composition & method & refractive index \\
\hline
Cu (at 560 nm, 273 K) & experiment & 0.83 \\
Sr5(PO4)3Cl (at 589 nm, along c) & experiment & 1.65 \\
La2O3 (film, at 2000 nm) & experiment & 1.86 \\
Ni3(AsO4)2(H2O)8 (at 589 nm, annabergite, mineral) & experiment & 1.68 \\